Nb₃Te is a metal, with no bandgap.

Nb₃Ge has no bandgap: it is a metal.